| formula | refractive index, lab-measured |
|---|---|
| Ca2BAsO4(OH)4 (I-4, at 589 nm, cahnite, along c) | 1.663 |
| RbH2AsO4 (at 750 nm, tetragonal, in the basal plane) | 1.5538 |
| Ni (at 3.136 nm) | 0.994 |
| Na2Mg3Fe2Si8O22(OH)2 (C2/m, at 589 nm, magnesioriebeckite, least principal value) | 1.656 |
| Li2SO4(H2O) (P21, at 589 nm, greatest principal value) | 1.487 |
| Ca1.996Mn0.012Mg0.012Al2.001Fe0.990Ti0.004Si2.984O12(OH) (at 589 nm, epidote, natural, middle principal value) | 1.771 |
| Ca4Mn4(SiO4)5(H2O)4 (at 589 nm, orientite, middle principal value) | 1.776 |
| CaCO3(H2O)6 (at 589 nm, monoclinic, greatest principal value) | 1.545 |